Experimental results

composition & method & bond length [Å] \\
\hline
BN (wurtzite or zincblende form, for B-N) & experiment & 1.6 \\
Rb (Im-3m, bcc, for Rb-Rb) & experiment & 4.8 \\
Cr3B4 (pair in double B chain, for B-B) & experiment & 1.5 \\
K2MoOF5(H2O) (terminal oxo, for Mo-O) & experiment & 1.7 \\